formula, source, core-level binding energy [eV]
"Sc (2p3/2, relative to Fermi level, for Sc)", experimental, 398.6